Measured properties

compound	superconducting temperature (measured) [K]
Nb3Ga (Pm-3n, A15, quenched from 1740 C, then long anneal at 650 C)	20.7
La1.86Sr0.14CuO4 (zero field)	34